Reported measurements

Experiments find that Ca3Fe2Si3O12 (andradite) has a Néel temperature of 11.5 K.

Experiment gives UN a Néel temperature of 50.5 K.

Experiments find that CeIn3 has a Néel temperature of 11 K.

Experiments find that FeF2 (tetragonal) has a Néel temperature of 78.3 K.

Experiment gives Rb2FeF5 a Néel temperature of 8 K.

Experiments find that Cr0.997Os0.003 has a Néel temperature of 423 K.

Experiments find that Tb2O2Se (P-3m1) has a Néel temperature of 7 K.

Experiments find that Ho (P63/mmc, hcp, helimagnetic to paramagnetic) has a Néel temperature of 133 K.

Experiments find that Sr2Mn3As2O2 (Mn2 sublattice (Mn-As layers)) has a Néel temperature of 340 K.

Experiments find that Na2IrO3 (zigzag magnetic order) has a Néel temperature of 18 K.

Experiments find that MnTe2 has a Néel temperature of 84 K.

Experiments find that ErFeO3 (perovskite, rare-earth sublattice ordering, not Fe) has a Néel temperature of 4.3 K.